Experimental results

## Bi2S3 (bismuthinite, specific gravity of mineral)
Experimental results
density: 6.78 g/cm³

## LuAlO3 (perovskite, Ce-doped)
Experimental results
density: 8.34 g/cm³

## UTeN (P4/nmm, PbFCl type, measured directly, not X-ray density)
Experimental results
density: 10.24 g/cm³

## Rb2Nb6TiO18 (P-3m1, powder)
Experimental results
density: 4.38 g/cm³

## ZrB2 (P6/mmm, C32, hexagonal)
Experimental results
density: 6 g/cm³

## Np (293 K)
Experimental results
density: 20.25 g/cm³

## TiSi (Pnma, yeite, FeB type, calculated from EBSD cell and empirical formula)
Experimental results
density: 4.24 g/cm³

## PbFCl (matlockite)
Experimental results
density: 7.129 g/cm³